ZnO (film, 6.6e+17 carriers per cm³, N-doped, 298 K) was studied experimentally, and its hole mobility equals 7.9 cm²/(V s).

As measured, SiC (P63mc, α, hexagonal, polytype uncertain) is found to have a hole mobility of 70 cm²/(V s).

As measured, CdTe (highest reported, 300 K) is found to have a hole mobility of 100 cm²/(V s).

PtSb2 (300 K) was studied experimentally, and its hole mobility equals 830 cm²/(V s).

As measured, RhAs3 (Im-3, skutterudite, approximate value, 298 K) is found to have a hole mobility of 3000 cm²/(V s).

CuInSe2 (5e+18 carriers per cm³, p-type) was studied experimentally, and its hole mobility equals 63 cm²/(V s).

As measured, Ag6.5Sb6.5Ge37Te50 (1.3e+21 carriers per cm³, rhombohedral, carrier density from 125Te NMR, 300 K) is found to have a hole mobility of 5.8 cm²/(V s).

As measured, SiC (F-43m, 1e+16 carriers per cm³, 3C, carriers is doping density) is found to have a hole mobility of 40 cm²/(V s).

Ge (relatively pure, 300 K) was studied experimentally, and its hole mobility equals 1800 cm²/(V s).

CdSb (298 K) was studied experimentally, and its hole mobility equals 2000 cm²/(V s).

CuScO2 (film, 1.1e+17 carriers per cm³, p-type, polymer assisted deposition) was studied experimentally, and its hole mobility equals 53.2 cm²/(V s).

Si (8.2e+19 carriers per cm³, p-type, B-doped, Hall, 298 K) was studied experimentally, and its hole mobility equals 37.8 cm²/(V s).

As measured, LaCuOSe (film, nondoped, p-type epitaxial film, approximate, Hall) is found to have a hole mobility of 8 cm²/(V s).

As measured, CsSnI3 (p-type, 298 K) is found to have a hole mobility of 585 cm²/(V s).

As measured, CoSb3 (3.6e+18 carriers per cm³, skutterudite, 298 K) is found to have a hole mobility of 2060 cm²/(V s).

Ge (highest reported, 300 K) was studied experimentally, and its hole mobility equals 1900 cm²/(V s).

PbS (halite, 298 K) was studied experimentally, and its hole mobility equals 1000 cm²/(V s).

As measured, SnTe (Fm-3m, cubic, first valence band) is found to have a hole mobility of 1700 cm²/(V s).

InP (p-type, Zn-doped, highest value, at low carrier concentration) was studied experimentally, and its hole mobility equals 150 cm²/(V s).

As measured, InP is found to have a hole mobility of 155 cm²/(V s).

BiCuSe0.94Te0.06O (polycrystal, 5.2e+18 carriers per cm³, Hall, 298 K) was studied experimentally, and its hole mobility equals 3 cm²/(V s).

C (Fd-3m, diamond, p-type, buried B-implanted layer (MeV), annealed, compensation 5%) was studied experimentally, and its hole mobility equals 600 cm²/(V s).

As measured, CdTe (highest experimental value, Hall, 300 K) is found to have a hole mobility of 80 cm²/(V s).

GaP (6.6e+16 carriers per cm³, undoped, solution-grown, usually compensated, 300 K) was studied experimentally, and its hole mobility equals 100 cm²/(V s).

GaAs (high purity, 300 K) was studied experimentally, and its hole mobility equals 400 cm²/(V s).

As measured, IrSb3 (Im-3, skutterudite, 298 K) is found to have a hole mobility of 1500 cm²/(V s).

As measured, Ru2Si3 (1e+18 carriers per cm³, p-type, Hall, 298 K) is found to have a hole mobility of 3.5 cm²/(V s).

AlSb was studied experimentally, and its hole mobility equals 330 cm²/(V s).

As measured, HgI2 (tetragonal) is found to have a hole mobility of 3 cm²/(V s).

SiC (F-43m, 3C, 300 K) was studied experimentally, and its hole mobility equals 60 cm²/(V s).

As measured, C60 (fullerite, drift) is found to have a hole mobility of 1.7 cm²/(V s).

As measured, C (Fd-3m, film, diamond, homoepitaxial film grown at 500 C, highest value) is found to have a hole mobility of 850 cm²/(V s).